Table 4. Band-gap energy of some solids
Material	Eg (eV)
MnAl₃	0
MnTa₄S₈	0